[experimental] SiO2 (along a, 300 K): thermal conductivity = 6.2 W/(m K)
[experimental] Cr (approximate, at unspecified elevated temperature): thermal conductivity = 69 W/(m K)
[experimental] NiO (nonporous, 673 K): thermal conductivity = 7.2 W/(m K)
[experimental] TiC0.99 (ceramic, 2.9% porosity, 300 K): thermal conductivity = 32 W/(m K)
[experimental] Y2O3 (Ia-3, bixbyite, undoped, 298 K): thermal conductivity = 13 W/(m K)
[experimental] Pb (polycrystal, solid near melting point): thermal conductivity = 31 W/(m K)
[experimental] Si3N4: thermal conductivity = 32 W/(m K)
[experimental] Mo (1273 K): thermal conductivity = 99 W/(m K)